Al2LiAl2(Si3AlO10)(OH)8 (cookeite) | measured | monoclinic angle β 96.78 °
H1.7MoO3 | measured | monoclinic angle β 93.9 °
Pr2OSe2 (monoclinic) | measured | monoclinic angle β 100.29 °
(LiBH4)(NH3BH3) (monoclinic) | measured | monoclinic angle β 90.325 °
Mg3(PO4)2 (farringtonite) | measured | monoclinic angle β 94.1 °
Na8Eu2(Si2Te6)2 | measured | monoclinic angle β 107.66 °
CuAlGe4S10 (monoclinic, 150 K) | measured | monoclinic angle β 119.52 °
BaFe2Si2O7 (andremeyerite) | measured | monoclinic angle β 118.3 °
CaSnSiO5 (malayaite, monoclinic setting with a > c) | measured | monoclinic angle β 113.7 °
Cs2Ce(SO4)3(H2O) (monoclinic) | measured | monoclinic angle β 113 °
PrP5O14 (monoclinic I) | measured | monoclinic angle β 90.5 °
MoO3(H2O)2 (293 K) | measured | monoclinic angle β 91.62 °
Mn1.34Sn6.66Bi8Se20 (monoclinic) | measured | monoclinic angle β 93.42 °
(La0.18Sm0.20Dy0.18Er0.18Y0.26)2O3 (powder, B-type (monoclinic, Sm2O3 type), splat quenched from melt, 298 K) | measured | monoclinic angle β 100.61 °
Rb0.36Sn2.36Bi11.64Se20 (monoclinic) | measured | monoclinic angle β 116.52 °
(NH4)(VO)2(PO4)2(H2O)3 | measured | monoclinic angle β 105.35 °
Na2Ca4Al10Si26O72(H2O)30 (stilbite) | measured | monoclinic angle β 128.2 °
K2NbOF5(H2O) (monoclinic) | measured | monoclinic angle β 95 °
NbF5 (monoclinic) | measured | monoclinic angle β 96.1 °
NdTl(PO3)4 (type IV) | measured | monoclinic angle β 105.86 °
(NH4)4HP3O10 | measured | monoclinic angle β 109.5 °
Ce2(SO4)3(H2O)4 (monoclinic) | measured | monoclinic angle β 134.2 °
Ce3I(SiS4)2 (monoclinic) | measured | monoclinic angle β 97.931 °